Measured properties

compound, source, cohesive energy [eV per atom]
Si (sublimation energy), experimental, 4.68
B, experimental, 5.81